When W (at 124 nm) is measured, the refractive index is 1.13.

When Al2SiO5 (Pnnm, at 589 nm, andalusite, least principal value) is measured, the refractive index is 1.629.

When FeO(OH) (at 589 nm, α (goethite), middle principal value) is measured, the refractive index is 2.35.

Researchers measured MnSO4(H2O)4 (at 589 nm, in white light, greatest principal value) and found that its refractive index is 1.522.

Researchers measured SiO2 (at 627.8 nm, quartz, absolute index (relative to vacuum), in the basal plane, 578 K) and found that its refractive index is 1.5413.

Researchers measured SiO2 (amorphous, at 589 nm, glass) and found that its refractive index is 1.459.

Researchers measured Mg6H4(BO3)4(SO4)2(H2O)7 (at 589 nm, sulfoborite, middle principal value) and found that its refractive index is 1.54.

When B(OH)3 (at 589 nm, sassolite, triclinic, least principal value) is measured, the refractive index is 1.337.

When CaMoO4 (at 589 nm, powellite, along c) is measured, the refractive index is 1.978.

When Tl2Zn(SO4)2(H2O)6 (at 656 nm, monoclinic, greatest principal value) is measured, the refractive index is 1.6121.

Researchers measured ZnO (at 3800 nm, in the basal plane) and found that its refractive index is 1.8964.

When K2ZrSi6O15 (at 589 nm, dalyite, middle principal value) is measured, the refractive index is 1.59.